When V3Si (Pm-3n, A-15) is measured, the superconducting temperature is 16.6 K.